Laboratory data

## Ta (773 K)
Experimental results
resistivity: 37 μΩ cm